Laboratory data

As measured, Ti (polycrystal, hcp, 300 K) is found to have a linear thermal expansion coefficient of 8.61 10⁻⁶/K.
SiO2 (amorphous, fused silica, mean coefficient, linear fit to length data, 373 to 1273 K) was studied experimentally, and its linear thermal expansion coefficient equals 0.55 10⁻⁶/K.
As measured, Er (in the basal plane, 293 K) is found to have a linear thermal expansion coefficient of 6 10⁻⁶/K.
As measured, Zr0.98Y0.04O2.02 (ZrO2 with 2 mol% Y2O3, 298 to 1073 K) is found to have a linear thermal expansion coefficient of 10.4 10⁻⁶/K.
Ni (99.95% Ni + Co, electrolytic and carbonyl) was studied experimentally, and its linear thermal expansion coefficient equals 13.3 10⁻⁶/K.
As measured, WC (hexagonal, along a, 295 to 673 K) is found to have a linear thermal expansion coefficient of 3.84 10⁻⁶/K.
As measured, KGd(WO4)2 (Yb-doped, principal axis of thermal expansion, along X1') is found to have a linear thermal expansion coefficient of 10.64 10⁻⁶/K.
As measured, Al (293 to 473 K) is found to have a linear thermal expansion coefficient of 25.5 10⁻⁶/K.
As measured, Yb2W3O12 (along b, 473 to 1073 K) is found to have a linear thermal expansion coefficient of -2.65 10⁻⁶/K.
As measured, Y2(WO4)3 (polycrystal, orthorhombic, average of the three axes, 15 to 1373 K) is found to have a linear thermal expansion coefficient of -7 10⁻⁶/K.
Cr (averaged over directions, 300 K) was studied experimentally, and its linear thermal expansion coefficient equals 5 10⁻⁶/K.
Zn (P63/mmc, polycrystal, hcp, 298 K) was studied experimentally, and its linear thermal expansion coefficient equals 30.2 10⁻⁶/K.
ThO2 (Fm-3m, fluorite, mean up to 1270 K) was studied experimentally, and its linear thermal expansion coefficient equals 9.32 10⁻⁶/K.
As measured, Be2SiO4 (R-3, phenakite, in the basal plane, 298 to 963 K) is found to have a linear thermal expansion coefficient of 5.2 10⁻⁶/K.
As measured, SiC (mean linear coefficient, 273 to 1273 K) is found to have a linear thermal expansion coefficient of 4.7 10⁻⁶/K.
As measured, LiF (from volume expansion, one third of beta) is found to have a linear thermal expansion coefficient of 34 10⁻⁶/K.
As measured, TiO2 (I41/amd, anatase, along c, 298 K) is found to have a linear thermal expansion coefficient of 6.64 10⁻⁶/K.
As measured, TiC (2273 K) is found to have a linear thermal expansion coefficient of 10.3 10⁻⁶/K.
As measured, CdS (P63mc, wurtzite, average, in the basal plane) is found to have a linear thermal expansion coefficient of 5 10⁻⁶/K.
As measured, Al (commercial purity, 293 to 373 K) is found to have a linear thermal expansion coefficient of 24 10⁻⁶/K.
As measured, Al0.997Zr0.003 (polycrystal, rapidly quenched foil, 1.0 wt% Zr, 573 K) is found to have a linear thermal expansion coefficient of 26.09 10⁻⁶/K.
As measured, NiTe (200 K) is found to have a linear thermal expansion coefficient of 24 10⁻⁶/K.
As measured, SiC (1300 K) is found to have a linear thermal expansion coefficient of 5.1 10⁻⁶/K.
As measured, YAlO3 (laser crystal, Nd-doped, along a) is found to have a linear thermal expansion coefficient of 4.2 10⁻⁶/K.
Si (700 K) was studied experimentally, and its linear thermal expansion coefficient equals 3.98 10⁻⁶/K.
As measured, Pt0.899Ir0.101 (273 to 373 K) is found to have a linear thermal expansion coefficient of 9 10⁻⁶/K.
As measured, Fe (high purity iron, 273 to 573 K) is found to have a linear thermal expansion coefficient of 12.7 10⁻⁶/K.
As measured, Si3N4 (ceramic, commercial substrate grade) is found to have a linear thermal expansion coefficient of 3 10⁻⁶/K.
As measured, Cu (sheet) is found to have a linear thermal expansion coefficient of 17.4 10⁻⁶/K.
As measured, TaSi2 (mean up to 950 C, along c) is found to have a linear thermal expansion coefficient of 8.8 10⁻⁶/K.
As measured, S (Fddd, α) is found to have a linear thermal expansion coefficient of 64.1 10⁻⁶/K.
As measured, BaSi2O5 is found to have a linear thermal expansion coefficient of 14.1 10⁻⁶/K.